Measured properties

Na (Im-3m, bcc) | measured | elastic constant C11 7.39 GPa
BaTiO3 (tetragonal, constant electric field, 298 K) | measured | elastic constant C11 211 GPa
Cu (fcc) | measured | elastic constant C11 168 GPa
HgTe (F-43m, zinc blende) | measured | elastic constant C11 59.71 GPa
SrCO3 (strontianite (aragonite type), 298 K) | measured | elastic constant C11 151.3 GPa
(ZrO2)0.9187(Y2O3)0.0813 (cubic, 298 K) | measured | elastic constant C11 401 GPa
U (α, 293 K) | measured | elastic constant C11 215 GPa
NiZr2 (I4/mcm, CuAl2 (C16) type) | measured | elastic constant C11 159 GPa